Experimental results

AlN (298 to 473 K) by measurement -> linear thermal expansion coefficient 4 10⁻⁶/K
Pu (β, within the phase's stability range) by measurement -> linear thermal expansion coefficient 38 10⁻⁶/K
Pt0.798Ir0.202 (83 to 273 K) by measurement -> linear thermal expansion coefficient 7.53 10⁻⁶/K
C (Fd-3m, diamond) by measurement -> linear thermal expansion coefficient 1.19 10⁻⁶/K
Th (polycrystal, 293 to 573 K) by measurement -> linear thermal expansion coefficient 12.1 10⁻⁶/K
Pu (β, 390 to 473 K) by measurement -> linear thermal expansion coefficient 34.2 10⁻⁶/K
Al2O3 (ceramic, 99.5% alumina, bulk density 3.85 g/cm3, 373 to 773 K) by measurement -> linear thermal expansion coefficient 7.8 10⁻⁶/K
Mn3C (orthorhombic) by measurement -> linear thermal expansion coefficient 7 10⁻⁶/K
H2O (ice I, along c, 153 to 173 K) by measurement -> linear thermal expansion coefficient 27 10⁻⁶/K
Mn (β) by measurement -> linear thermal expansion coefficient 24.9 10⁻⁶/K
Zn (along c, 93 to 133 K) by measurement -> linear thermal expansion coefficient 64.4 10⁻⁶/K
Ge33As12Se55 (amorphous) by measurement -> linear thermal expansion coefficient 12.1 10⁻⁶/K
ZrN (293 to 723 K) by measurement -> linear thermal expansion coefficient 6.13 10⁻⁶/K
B2O3 (amorphous) by measurement -> linear thermal expansion coefficient 17 10⁻⁶/K
Mg (hcp, 293 to 313 K) by measurement -> linear thermal expansion coefficient 27.1 10⁻⁶/K
Mo (83 to 1943 K) by measurement -> linear thermal expansion coefficient 6.6 10⁻⁶/K
W (400 K) by measurement -> linear thermal expansion coefficient 4.5 10⁻⁶/K
SiO2 (quartz, along c, 800 K) by measurement -> linear thermal expansion coefficient 31.4 10⁻⁶/K
TiO2 (tetragonal, along c) by measurement -> linear thermal expansion coefficient 9.92 10⁻⁶/K
Mg2Al4Si5O18 (powder, cordierite, mean linear, relatively pure natural cordierite prefired at 1100 C, 293 to 673 K) by measurement -> linear thermal expansion coefficient 1.8 10⁻⁶/K
La0.8Sr0.2Co0.2Fe0.8O3 (oxygen-nonstoichiometric (3-delta), 303 to 1273 K) by measurement -> linear thermal expansion coefficient 14.8 10⁻⁶/K
Si3N4 by measurement -> linear thermal expansion coefficient 2.91 10⁻⁶/K
BeAl2O4 (chrysoberyl, Cr-doped (alexandrite), along c) by measurement -> linear thermal expansion coefficient 6.7 10⁻⁶/K
Tb (673 K) by measurement -> linear thermal expansion coefficient 12.1 10⁻⁶/K